Values from experiment

compound	size of the conduction band offset (measured) [eV]
GaAs ((110) face, amorphous Si on GaAs(110), with Si)	0.19
SiO2 ((0001) face, thermal oxide on 4H-SiC, Si face, with SiC, SiO2's edge is higher)	2.7
Si (approximate, thermally grown oxide, with SiO2, SiO2's edge is higher)	3.1
CdTe ((100) face, ZnSe on CdTe(100), with ZnSe)	0.96
ZrO2 (film, epitaxial yttria-stabilised ZrO2 on Si(001), from measured valence offset and band gaps, with Si, ZrO2's edge is higher)	1.66
Si (thermally grown amorphous SiO2 on crystalline Si, with SiO2, SiO2's edge is higher)	3.3
Al2O3 (film, Al2O3 by ALD, type I, error 0.6 eV, with Ga2O3, Al2O3's edge is higher)	2.23
Si (with SiO2, SiO2's edge is higher)	3.1
Pr2O3 (with Si, Pr2O3's edge is higher)	1.1
SiO2 (amorphous, approximate value, with Si, SiO2's edge is higher)	3.1
CuI (with Ga2O3)	1.25
In0.52Al0.48As (with In0.53Ga0.47As, In0.52Al0.48As's edge is higher)	0.53
HfO2 (film, ALD film, with Al0.25Ga0.75N, HfO2's edge is higher)	1.1
ZnSe (type II, with BeTe)	2.2
Si3N4 (amorphous, film, with Si, Si3N4's edge is higher)	1.9
ZrO2 (film, SiC is 4H polytype, with SiC, ZrO2's edge is higher)	1.6